Measured properties

Li0.12Na0.88Ta0.4Nb0.6O3 (R3c, ceramic, rhombohedral R3c, initial ceramic, minor phase beside P21ma) by measurement -> unit cell a = 5.49 Å, c = 13.69 Å
AgInSe2 (I-42d, chalcopyrite) by measurement -> unit cell a = 6.1 Å, c = 11.68 Å
Ni50Mn35In15 (monoclinic martensite) by measurement -> unit cell a = 4.38 Å, b = 5.65 Å, c = 21.59 Å
N2H6SbF5 by measurement -> unit cell a = 5.65 Å, b = 12.88 Å, c = 7.04 Å
Bi2Sr2Ca0.8Y0.2Cu2O8 (powder, Bi2212) by measurement -> unit cell a = 5.41 Å, b = 5.41 Å, c = 30.76 Å
GdB4 (tetragonal MB4 type, 298 K) by measurement -> unit cell a = 7.14 Å, c = 4.05 Å
Sr0.88Ca0.12(Li0.22Nb0.66Ti0.12)O3 (ceramic, cubic perovskite) by measurement -> unit cell a = 3.98 Å
H2 (solid, 2 K) by measurement -> unit cell a = 3.76 Å, c = 6.13 Å
Au2SeTe (powder, primitive orthorhombic) by measurement -> unit cell a = 8.92 Å, b = 7.56 Å, c = 5.74 Å
Cu2Sb (tetragonal) by measurement -> unit cell a = 4 Å, c = 6.09 Å
CrOBr (FeOCl type, 300 K) by measurement -> unit cell a = 3.86 Å, b = 8.19 Å, c = 3.23 Å
K2CdMn(BeF4)3 (P213, langbeinite type) by measurement -> unit cell a = 10.13 Å
NaAlSi3O8 (high albite) by measurement -> unit cell a = 8.16 Å, b = 12.88 Å, c = 7.11 Å
PbS (galena) by measurement -> unit cell a = 5.94 Å
(ZrO2)0.79(Y2O3)0.21 (cubic fluorite) by measurement -> unit cell a = 5.2 Å
AuF3 (hexagonal) by measurement -> unit cell a = 5.15 Å, c = 16.26 Å
CoSc3C4 by measurement -> unit cell a = 3.39 Å, b = 4.37 Å, c = 11.99 Å
Ge (Fd-3m, diamond) by measurement -> unit cell a = 5.65 Å
Ba0.1Nd0.9CoO3 (powder, pseudocubic perovskite, doubled pseudocubic cell, nominal oxygen content) by measurement -> unit cell a = 7.61 Å
Hg2P2Se6 (monoclinic) by measurement -> unit cell c = 13.64 Å
Tl2S (R3, distorted anti-CdI2 type) by measurement -> unit cell a = 12.2 Å, c = 18.17 Å
MnS2 (cP12) by measurement -> unit cell a = 6.09 Å
Tl2Ba2CuO6 (polycrystal, Tl-2201, tetragonal, in multiphase sample, Tl-deficient) by measurement -> unit cell a = 3.87 Å, c = 23.15 Å
Bi2O(SO4)2 (baliczunicite) by measurement -> unit cell a = 6.74 Å, b = 11.18 Å, c = 14.18 Å
Ba(Fe0.5U0.5)O3 (Fm-3m, (NH4)3FeF6 type) by measurement -> unit cell a = 8.31 Å
Cs2LiTbCl6 (Fm-3m, elpasolite (cubic K2NaAlF6 type)) by measurement -> unit cell a = 10.5 Å
Sn24P19.3Br6.1I1.9 (Pm-3n, type-I clathrate) by measurement -> unit cell a = 10.84 Å
Lu4Ni10Ga21 (Ho4Ni10Ga21 type) by measurement -> unit cell a = 20.65 Å, b = 15.38 Å, c = 4.07 Å
MnFe2O4 (Fd-3m, film, spinel, nanocrystalline film, about 700 nm thick) by measurement -> unit cell a = 8.43 Å
CdS (F-43m, film, cubic (zincblende), chemical bath deposited on ITO, annealed in N2 at 400 C) by measurement -> unit cell a = 5.8 Å
Ta4AlC3 (powder, MAX phase) by measurement -> unit cell c = 24.08 Å
Y0.9Ca0.1Ba2Cu3O6.87 (ceramic, orthorhombic) by measurement -> unit cell a = 3.81 Å, b = 3.88 Å, c = 11.64 Å